Researchers measured V and found that its vacancy formation energy is 2.2 eV. When Ag is measured, the vacancy formation energy is 1 eV. Researchers measured Ag (monovacancy) and found that its vacancy formation energy is 1.1 eV. Researchers measured Ni3Al (for Ni) and found that its vacancy formation energy is 1.6 eV. When Cu (Fm-3m) is measured, the vacancy formation energy is 1.2 eV. When Au (monovacancy formation enthalpy) is measured, the vacancy formation energy is 0.94 eV. Researchers measured Ta (from non-linear high-temperature specific heat) and found that its vacancy formation energy is 2.9 eV. When Na (bcc) is measured, the vacancy formation energy is 0.4 eV. When Zn (hcp) is measured, the vacancy formation energy is 0.54 eV. Researchers measured Kr (solid, enthalpy) and found that its vacancy formation energy is 0.077 eV. Researchers measured Mo (bcc, monovacancy) and found that its vacancy formation energy is 3.2 eV. Researchers measured W (Im-3m, bcc) and found that its vacancy formation energy is 3.7 eV. Researchers measured Au (fcc, for Au) and found that its vacancy formation energy is 0.94 eV.